Measured properties

formula & method & density [g/cm³] \\
\hline
Ca2Al2Si3O10(OH)2 (prehnite, natural mineral, minor Fe) & experiment & 2.936 \\
Li13Sn5 (P-3m1) & experiment & 3.46 \\